Reported measurements

When GaAs (main deep level, substitutional on Ga site, for Cr) is measured, the defect level above the valence band is 0.88 eV. When CdSe (acceptor, second of two levels, for Cd vacancy) is measured, the defect level above the valence band is 1 eV. When ZnSe (acceptor, on Zn site, for Cu) is measured, the defect level above the valence band is 0.6 eV. Researchers measured Si (hole trap, Fe-related, quenched, Czochralski, for Fe) and found that its defect level above the valence band is 0.3 eV.